Band gap
- KSb: 0.9 eV
- Ca3AlSb3: 0.65 eV